Researchers measured MnBi (P63/mmc, α (low-temperature phase), 298 K) and found that its unit cell is a = 4.283 Å, c = 6.11 Å.
When Al2(WO4)3 (orthorhombic) is measured, the unit cell is a = 12.588 Å, b = 9.055 Å, c = 9.107 Å.